[measured] Ca3Ru2O7 (low-temperature insulating phase at low field): magnetic order = antiferromagnetic
[measured] Y(Mn0.7Co0.3)12 (I4/mmm, non-collinear): magnetic order = antiferromagnetic